Laboratory data

- Ge (acceptor, second level, for Be): defect level above the valence band (experimental) 0.06 eV
- GaAs (acceptor, Si on As sites, for Si): defect level above the valence band (experimental) 0.03 eV
- Si (double acceptor, first ionization level, for Zn): defect level above the valence band (experimental) 0.31 eV
- GaAs (double donor, As on Ga site, upper level, from surface Fermi-level pinning, for As antisite): defect level above the valence band (experimental) 0.75 eV
- Si (donor (0/+), for Fe-B pair): defect level above the valence band (experimental) 0.1 eV
- CdTe (acceptor, -/0 transition, Al on Cd site, for Cd vacancy-Al complex (A-center)): defect level above the valence band (experimental) 0.13 eV
- Ge (attributed to donor impurity + two vacancies complex, irradiated, for P-divacancy complex): defect level above the valence band (experimental) 0.1 eV
- Si (donor, substitutional, for Ag): defect level above the valence band (experimental) 0.34 eV